Experimental results

composition	density (lab-measured) [g/cm³]
W5Si3	14.523
Mg1.28Fe0.72SiO4 (Pnma, olivine)	3.69
Al2O3 (amorphous, film, ALD film, 63.8 nm thick)	3.08
FeSbS (gudmundite, mineral, specific gravity)	6.72
Fe3(AsO4)2(H2O)8 (parasymplesite)	3.07
SiC (P63mc, ceramic, 6H, hot-pressed, purity above 99%)	3.21
Ni (Fm-3m, fcc, given as specific gravity, 293 K)	8.908
KH3(SeO3)2 (Pbcn, I, 298 K)	3.08
CaSiO3 (parawollastonite, 298 K)	2.915
RuO2 (P42/mnm, rutile)	7.05
Ge2.8Sb2Te5.8 (cubic, calculated from lattice parameters)	6.1214
Al (approximate, rounded value)	2.7